Values from experiment

Task: give the experimental result for LiOH (tetragonal).
Answer: unit cell a = 3.55 Å, c = 4.35 Å

Q: What unit cell has been measured for Cu2O (cubic)?
A: a = 4.25 Å.

Task: give the experimental result for Na2Ga2SnS6 (α, orthorhombic).
Answer: unit cell c = 7.299 Å

Q: What unit cell has been measured for YPdGa2 (MgCuAl2 type)?
A: a = 4.387 Å, b = 10.087 Å, c = 6.603 Å.

Q: What unit cell has been measured for K1.5Rb1.5C60 (Fm-3m, fcc)?
A: a = 14.341 Å.

Q: What unit cell has been measured for FeCr (σ, near-equiatomic sigma phase, exact composition not stated; average of two studies)?
A: a = 8.794 Å, c = 4.552 Å.

Q: What unit cell has been measured for Ba(Zn0.5Os0.5)O3 (perovskite, (NH4)3FeF6 type)?
A: a = 8.095 Å.

Q: What unit cell has been measured for Rb3V2Br9 (P63/mmc)?
A: a = 7.38 Å, c = 18.55 Å.

Task: give the experimental result for Co (film, fcc, perpendicular to film, 50 nm epitaxial on MgO(001), along [001]).
Answer: unit cell a = 3.54 Å

Q: What unit cell has been measured for As (orthorhombic, black phosphorus type)?
A: c = 4.47 Å.

Task: give the experimental result for NiSb2 (nisbite).
Answer: unit cell a = 5.16 Å, b = 6.3 Å, c = 3.84 Å

Q: What unit cell has been measured for Ag2BaSnS4 (orthorhombic, alternative axis setting)?
A: a = 7.127 Å, b = 8.117 Å, c = 6.859 Å.

Task: give the experimental result for Cd(OH)Cl (P63mc, Cd(OH)Cl type (C27)).
Answer: unit cell a = 3.665 Å

Q: What unit cell has been measured for Cu3VSe4 (sulvanite type)?
A: a = 5.569 Å.

Q: What unit cell has been measured for AmAlO3 (LaAlO3 type, hexagonal)?
A: a = 5.336 Å, c = 12.91 Å.

Task: give the experimental result for Gd2Si3O3N4 (P-421m).
Answer: unit cell a = 7.63 Å, c = 4.98 Å